Measured properties

MgSiO3 (clinoenstatite, monoclinic) was studied experimentally, and its monoclinic angle β equals 108.33 °.
As measured, NiMnF5(H2O)7 (powder, monoclinic, 298 K) is found to have a monoclinic angle β of 100.39 °.
KIO3 (II (monoclinic), 434 K) was studied experimentally, and its monoclinic angle β equals 144.63 °.
Li3TiF6 (β (β-Li3VF6 type)) was studied experimentally, and its monoclinic angle β equals 96.4 °.
As measured, LiNH2BH3(NH3BH3) is found to have a monoclinic angle β of 97.491 °.
As measured, LiH3(SeO3)2 (monoclinic, ferroelectric, 298 K) is found to have a monoclinic angle β of 105.2 °.
La(OH)2Cl (1s monoclinic) was studied experimentally, and its monoclinic angle β equals 113.92 °.
MgP4 (powder, CdP4 type) was studied experimentally, and its monoclinic angle β equals 81.17 °.
RbHgSbSe3 (monoclinic) was studied experimentally, and its monoclinic angle β equals 106.6 °.
Zn3(AsO4)2(H2O)8 (köttigite) was studied experimentally, and its monoclinic angle β equals 105.21 °.
As measured, ErK(PO3)4 (type IV) is found to have a monoclinic angle β of 128.89 °.
Cs2Sb2Sn3S10 (monoclinic) was studied experimentally, and its monoclinic angle β equals 94.631 °.